Experimental results

[experimental] Mo5Si3 (film, deposited film, may depend on deposition, 293 K): resistivity = 46.7 μΩ cm
[experimental] UGaRu (P-62m, Fe2P type, 300 K): resistivity = 259 μΩ cm
[experimental] CeRu2Si2 (I4/mmm, total resistivity, average of several specimens, in the basal plane, 295 K): resistivity = 85 μΩ cm
[experimental] Fe0.512Ni0.488 (50 wt% Fe, 400 K): resistivity = 43.7 μΩ cm